compound, source, unit cell
"Pb14.6Sb14.4O0.2S36 (chovanite, monoclinic)", experimental, a = 48.19 Å
LaSiO2N (P-6c2), experimental, "a = 7.31 Å, c = 9.55 Å"
"Cs2ZnSn3S8 (α, monoclinic)", experimental, "a = 7.53 Å, b = 17.69 Å, c = 12.48 Å"
"Ni3Si (Pm-3m, L1_2)", experimental, a = 3.5 Å